As measured, Sb (3d3/2, relative to valence band top, for Sb) is found to have a core-level binding energy of 537.7 eV. K2Pt(CN)4Br2 (4f5/2, Pt4+, for Pt) was studied experimentally, and its core-level binding energy equals 79.18 eV. LiOH (Li 1s, for Li) was studied experimentally, and its core-level binding energy equals 55.5 eV. Na2TeO4 (3d5/2, for Te) was studied experimentally, and its core-level binding energy equals 576.8 eV. As measured, SiO2 (amorphous, Si 2p, as-received surface, for Si) is found to have a core-level binding energy of 103.8 eV. SrO (O 1s, for O) was studied experimentally, and its core-level binding energy equals 530.2 eV. As measured, Al (2p1/2, for Al) is found to have a core-level binding energy of 72.6 eV. BeO (Be 1s, for Be) was studied experimentally, and its core-level binding energy equals 113 eV.